Laboratory data

According to lab measurements, La2O3 (Ia-3, cubic C-type (bixbyite)) has a unit cell of a = 11.37 Å.
According to lab measurements, CuCl2(H2O)2 (orthorhombic, 298 K) has a unit cell of a = 7.38 Å, b = 8.04 Å, c = 3.72 Å.